{"formula": "KCl (Fm-3m, rocksalt)", "source": "measured", "shear modulus [GPa]": 10.5}
{"formula": "(NH4)2SnCl6 (Hill average of single-crystal elastic constants, 292 K)", "source": "measured", "shear modulus [GPa]": 8.5}
{"formula": "W (along [111])", "source": "measured", "shear modulus [GPa]": 151.9}
{"formula": "NaAlSi2O6 (jadeite)", "source": "measured", "shear modulus [GPa]": 84}
{"formula": "W (Im-3m, polycrystal, bcc)", "source": "measured", "shear modulus [GPa]": 160}
{"formula": "PbS (Fm-3m, galena, 293 K)", "source": "measured", "shear modulus [GPa]": 32.6}
{"formula": "SiC", "source": "measured", "shear modulus [GPa]": 188}
{"formula": "SiC (β, relaxed, resolved on {111}<110> slip system)", "source": "measured", "shear modulus [GPa]": 149.7}
{"formula": "Cu (polycrystal, isotropic commercial rod, printed as c44)", "source": "measured", "shear modulus [GPa]": 46}
{"formula": "Nd (polycrystal, 298 K)", "source": "measured", "shear modulus [GPa]": 16}
{"formula": "Ag (polycrystal, averaged literature data, extrapolated to 0 K with empirical linear temperature law, 0 K)", "source": "measured", "shear modulus [GPa]": 31.09}
{"formula": "SrO (Hill average of single-crystal elastic constants, 80 K)", "source": "measured", "shear modulus [GPa]": 63.7}